It takes approximately 0.78 eV to lift an electron across the bandgap of Mg2Si.

Zn2SiO4 is an insulator with a bandgap of about 5.4 eV.